{"formula": "AlAs (F-43m, zincblende, on loading, to a structure not identified)", "source": "measured", "transition pressure [GPa]": 12.4}
{"formula": "KCl (low-pressure phase, to high-pressure phase, on compression, hydrostatic)", "source": "measured", "transition pressure [GPa]": 2.19}
{"formula": "Tb (P63/mmc, hP2-Mg type, to hR9-Sm type, 298 K)", "source": "measured", "transition pressure [GPa]": 3}
{"formula": "NiF2 (P42/mnm, powder, rutile, to orthorhombic Pnnm, continuous)", "source": "measured", "transition pressure [GPa]": 1.83}
{"formula": "H2O (ice VII, to ice X, hydrogen bond symmetrization, approximate)", "source": "measured", "transition pressure [GPa]": 60}
{"formula": "CrTe (P63/mmc, NiAs type, to MnP type)", "source": "measured", "transition pressure [GPa]": 13}
{"formula": "CO2 (molecular solid, to non-molecular amorphous form, 298 K)", "source": "measured", "transition pressure [GPa]": 65}
{"formula": "GdGa2 (P6/mmm, AlB2 type, to hP3-UHg2 type, 298 K)", "source": "measured", "transition pressure [GPa]": 7.7}
{"formula": "MgSiO3 (enstatite, to majorite, 1973 K)", "source": "measured", "transition pressure [GPa]": 16.8}
{"formula": "Te (hexagonal, to monoclinic)", "source": "measured", "transition pressure [GPa]": 4}
{"formula": "Bi (I, to Bi II, 298 K)", "source": "measured", "transition pressure [GPa]": 2.55}
{"formula": "NaNbO3 (Pbcm, antiferroelectric Pbcm, to paraelectric Pbnm)", "source": "measured", "transition pressure [GPa]": 8}